Laboratory data

[measured] UAl3: melting point = 1620 K
[measured] PbF2 (I): melting point = 1100 K
[measured] AgInS2: melting point = 1120 K
[measured] UN (cubic): melting point = 3070 K
[measured] MgTe2O5: melting point = 1100 K
[measured] Y2O3 (body-centred cubic): melting point = 2680 K
[measured] Cu4Si: melting point = 1120 K
[measured] KNO3 (I): melting point = 607 K
[measured] Ni3Fe: melting point = 1710 K
[measured] KH2PO4 (I-42d): melting point = 526 K
[measured] NiSb2 (incongruent, peritectic decomposition): melting point = 889 K
[measured] Tl: melting point = 577 K